Laboratory data

Li (Im-3m, polycrystal, bcc, for Li, 308 to 451 K) by measurement -> activation energy of diffusion 12.6 kcal/mol
Fe (bcc, interstitial, for N) by measurement -> activation energy of diffusion 18 kcal/mol
U (Im-3m, γ, bcc, for U, 1080 to 1342 K) by measurement -> activation energy of diffusion 26.5 kcal/mol
Dy2O3 (chemical diffusion, oxidation of substoichiometric oxide in air, for O) by measurement -> activation energy of diffusion 26.24 kcal/mol
SiO2 (amorphous, silica glass, fitted as D = D0 T exp(-Q/RT), for Ne, 467 to 730 K) by measurement -> activation energy of diffusion 9.5 kcal/mol
Al2O3 (polycrystal, for Am, 1473 to 1703 K) by measurement -> activation energy of diffusion 135 kcal/mol
Pu0.967Ga0.033 (polycrystal, ε, for Pu, 847 to 917 K) by measurement -> activation energy of diffusion 13.4 kcal/mol
Fe (polycrystal, γ, for S, 1173 to 1523 K) by measurement -> activation energy of diffusion 53 kcal/mol
ZrC (for C) by measurement -> activation energy of diffusion 113.2 kcal/mol
GeO2 (polycrystal, hexagonal, for O) by measurement -> activation energy of diffusion 28.5 kcal/mol
Fe0.2Ni0.8 (γ, 0-0.1 wt% C, for C, 1123 to 1373 K) by measurement -> activation energy of diffusion 37.25 kcal/mol
Cr0.1522Fe0.8478 (polycrystal, α, ferromagnetic, for Fe, 868 to 950 K) by measurement -> activation energy of diffusion 54.1 kcal/mol
Ag0.874In0.126 (for Ag, 773 to 1173 K) by measurement -> activation energy of diffusion 37.4 kcal/mol
Ta (for C) by measurement -> activation energy of diffusion 43 kcal/mol
InAs (F-43m, zinc blende, for Mg, 873 to 1173 K) by measurement -> activation energy of diffusion 27 kcal/mol
Pd0.8Ag0.2 (for H) by measurement -> activation energy of diffusion 6.8 kcal/mol